Measured properties

Task: give the experimental result for Ge (average hole mass from electrical measurements, 20 to 300 K).
Answer: hole mass 0.34 m_e

Task: give the experimental result for PbSe (L valley, transverse, 298 K).
Answer: hole mass 0.047 m_e

Q: What hole mass has been measured for Ge (approximate, warped band, heavy holes)?
A: 0.34 m_e.

Q: What hole mass has been measured for InP (along [111], heavy holes)?
A: 0.6 m_e.

Task: give the experimental result for InSb (p-type, light holes, 150 K).
Answer: hole mass 0.0147 m_e

Q: What hole mass has been measured for InAs (F-43m, sphalerite)?
A: 0.33 m_e.

Q: What hole mass has been measured for GaAs (average over directions, heavy holes)?
A: 0.51 m_e.

Task: give the experimental result for AgBr (transverse).
Answer: hole mass 0.79 m_e

Q: What hole mass has been measured for CdTe (light hole, along [110], 1.5 K)?
A: 0.12 m_e.

Task: give the experimental result for InP (light holes, 110 K).
Answer: hole mass 0.12 m_e

Q: What hole mass has been measured for GaAs (1.8e+20 carriers per cm³, heavily doped p-type, 300 K)?
A: 0.44 m_e.

Q: What hole mass has been measured for InSb (light holes, 300 K)?
A: 0.016 m_e.

Q: What hole mass has been measured for PbSe (from low-temperature measurements, transverse)?
A: 0.034 m_e.

Q: What hole mass has been measured for Ge (magnetic field parallel to [111], light holes, 4 K)?
A: 0.0426 m_e.

Task: give the experimental result for ZnTe (approximate value, heavy holes, 45 to 65 K).
Answer: hole mass 0.68 m_e

Task: give the experimental result for GaP (density-of-states).
Answer: hole mass 0.5 m_e